How wide is the bandgap in GeSbBiTe₄? It's 0.2 eV.

Consider AgPbSbS₃, which has a bandgap of approximately 1.5 eV.